[experimental] SiO2 (at 589 nm, coesite, greatest principal value, 293 K): refractive index = 1.599
[experimental] CaSn(SiO3)3(H2O)2 (at 589 nm, stokesite, greatest principal value): refractive index = 1.619
[experimental] Al2O3 (film, at 260 nm, γ): refractive index = 1.731
[experimental] NaCa2Al5Si5O20(H2O)6 (at 589 nm, thomsonite, orthorhombic): refractive index = 1.531
[experimental] HgI2 (at 589 nm, in the basal plane, 298 K): refractive index = 2.748
[experimental] NH4H2AsO4 (at 656.3 nm, along c): refractive index = 1.518
[experimental] Ba(ClO4)2(H2O)3 (at 589 nm, middle principal value): refractive index = 1.5323
[experimental] Sb2O3 (at 589 nm, valentinite, orthorhombic, middle principal value): refractive index = 2.35
[experimental] Pb5(PO4)3Cl (at 405 nm, pyromorphite, along c): refractive index = 2.131
[experimental] SiO2 (at 589 nm, cristobalite, least principal value): refractive index = 1.484
[experimental] TiSi2 (at 590.4 nm, C54, along b): refractive index = 2.471
[experimental] Fe2SiO4 (at 589 nm, fayalite, least principal value): refractive index = 1.828
[experimental] Mn9(OH)9(H2O)2(AsO3)(AsO4)2 (Pnma, at 589 nm, synadelphite, middle principal value): refractive index = 1.751
[experimental] GeO2 (hexagonal quartz type, in the basal plane): refractive index = 1.695
[experimental] K6Gd4(SO4)9(H2O)8 (C2/c, at 591 nm, monoclinic, greatest principal value, 298 K): refractive index = 1.572
[experimental] (CaO)3(Al2O3)3.5(SiO2)3(P2O5)2(H2O)18 (P6/mmm, at 589 nm, perhamite, in the basal plane): refractive index = 1.564
[experimental] Ca4Al2(OH)14(H2O)6 (P21, at 589 nm, hydrocalumite, middle principal value): refractive index = 1.553
[experimental] Co3(AsO4)2(H2O)8 (C2/m, at 589 nm, erythrite, natural mineral, least principal value): refractive index = 1.629
[experimental] BeAl2O4 (at 589 nm, chrysoberyl, natural gem, greatest principal value): refractive index = 1.755
[experimental] Tb3Ga5O12 (at 570 nm, 300 K): refractive index = 1.981
[experimental] Na8Al6Si6O24SO4 (P-43m, at 589 nm, nosean): refractive index = 1.495
[experimental] ZnGeP2 (at 3000 nm, in the basal plane): refractive index = 3.13
[experimental] MgCO3(H2O)3 (at 589 nm, nesquehonite, least principal value): refractive index = 1.412
[experimental] Ca2Fe3(AsO4)3O2(H2O)3 (C2/c, at 589 nm, arseniosiderite, greatest principal value): refractive index = 1.88
[experimental] KH2AsO4 (tetragonal, anisotropic crystal): refractive index = 1.5674
[experimental] RbCl (Fm-3m, at 656 nm, rock-salt): refractive index = 1.4903
[experimental] LaSc3(BO3)4 (at 1000 nm, along z): refractive index = 1.828
[experimental] Ta2O5 (film, at 400 nm, e-beam evaporated at 275 C, no ion bombardment): refractive index = 2.16
[experimental] SrPt(CN)4(H2O)5 (at 589 nm, greatest principal value): refractive index = 1.637
[experimental] K4Fe(CN)6 (greatest principal value): refractive index = 1.591
[experimental] Ca5H2(AsO4)4(H2O)9 (at 589 nm, guerinite, single value): refractive index = 1.582
[experimental] SiO2 (at 656.3 nm, quartz, relative to air, along c, 291 K): refractive index = 1.5509